By experiment, one obtains for IrSi (MnP type) a unit cell of a = 5.558 Å, b = 3.211 Å, c = 6.273 Å.

Measurements on UPtGa (P-62m, Fe2P type, along c) yield a unit cell of c = 4.065 Å.

By experiment, one obtains for Na2TlP3O9 (margarosanite type) a unit cell of a = 6.977 Å, b = 9.511 Å, c = 6.787 Å.

Measurements on GaP (F-43m, zincblende, 298 K) yield a unit cell of a = 5.47 Å.

By experiment, one obtains for Ti7O13 (β, triclinic, primitive cell, 298 K) a unit cell of a = 5.54 Å, b = 7.13 Å, c = 15.36 Å.

Measurements on Ge4As2Te7 (trigonal) yield a unit cell of a = 4.106 Å, c = 72.17 Å.

By experiment, one obtains for CuInS2 (I-42d, chalcopyrite) a unit cell of c = 11 Å.

By experiment, one obtains for (NH4)2TeO2(OH)4 a unit cell of a = 8.019 Å, b = 6.568 Å, c = 6.352 Å.

By experiment, one obtains for LaOCl (P4/nmm, powder, PbFCl type, 793 K) a unit cell of a = 4.147 Å, c = 6.923 Å.

Measurements on Al(NH4)HP3O10 (monoclinic) yield a unit cell of a = 11.643 Å, b = 4.918 Å, c = 8.705 Å.

By experiment, one obtains for Er2Si3O3N4 (P-421m) a unit cell of a = 7.56 Å, c = 4.9 Å.

By experiment, one obtains for Ni0.4Mg0.6Fe2O4 (Fd-3m, ceramic, spinel, quenched from 1570 K) a unit cell of a = 8.354 Å.

Measurements on In0.5Ga0.5P (lattice matched to GaAs) yield a unit cell of a = 5.65 Å.

By experiment, one obtains for (NH4)2PO3F(H2O) a unit cell of a = 6.304 Å, b = 8.294 Å, c = 12.76 Å.

Measurements on CO2 (Pa-3, pyrite type, solid) yield a unit cell of a = 5.63 Å.

Measurements on Mo6Se4S4 (metastable phase from indirect synthesis) yield a unit cell of a = 9.39 Å, c = 10.89 Å.

By experiment, one obtains for HfTe3 (ZrSe3 type) a unit cell of a = 5.879 Å, b = 3.902 Å, c = 10.056 Å.

By experiment, one obtains for Mn2.4Sn0.6O4 (I41/amd, hausmannite type, tetragonal, large F-centred cell) a unit cell of a = 8.64 Å, c = 8.98 Å.

By experiment, one obtains for CsPbBi3Te6 (orthorhombic) a unit cell of a = 6.333 Å, b = 28.667 Å, c = 4.364 Å.

By experiment, one obtains for YbOOH (P-421m) a unit cell of a = 5.482 Å, c = 5.326 Å.

By experiment, one obtains for La4Ge3Se2S10 (rhombohedral) a unit cell of a = 19.558 Å, c = 8.147 Å.

By experiment, one obtains for TlMnCl3 (Pm-3m, G0, cubic perovskite, 330 K) a unit cell of a = 5.02 Å.

Measurements on (NH4)2(PO3OH) (phosphammite) yield a unit cell of a = 11.043 Å, b = 6.7 Å, c = 8.031 Å.

By experiment, one obtains for Cr3Si (Pm-3n, Cr3Si type (A15)) a unit cell of a = 4.55 Å.